composition	melting point (measured) [°C]
Mg4Al10Si2O23 (sapphirine, incongruent)	1480
Nb (bcc)	2470
ClF4Sb2F11 (congruent)	64
AgNO3	212
N2O4 (solid)	-13
Al	657
Ti0.68Zr0.32 (Im-3m, β (bcc))	1550
AsCl3	-13
Fe2O3 (α)	1560
Na2S	1180
CdSiO3 (orthorhombic)	1240
Te5F22O4 (I41/a)	76